BeF2 (298 K) by measurement -> heat capacity 51.8 J/(mol K)
Ir by measurement -> heat capacity 26.2 J/(mol K)
CaF2 (273 K) by measurement -> heat capacity 64.8 J/(mol K)
Si (300 K) by measurement -> heat capacity 20.06 J/(mol K)
TiO2 (P42/mnm, rutile, 298 K) by measurement -> heat capacity 55.1 J/(mol K)
NH4Al(SO4)2(H2O)12 (tschermigite, 298 K) by measurement -> heat capacity 683 J/(mol K)
Sb2Te3 by measurement -> heat capacity 120 J/(mol K)
Pd by measurement -> heat capacity 25.4 J/(mol K)
NH4H2PO4 (298.15 K) by measurement -> heat capacity 142.2 J/(mol K)
Al (99.5% purity, 293 K) by measurement -> heat capacity 25.4 J/(mol K)
BeSO4(H2O) by measurement -> heat capacity 126 J/(mol K)
SnI2 (C2/m, 298.15 K) by measurement -> heat capacity 78.5 J/(mol K)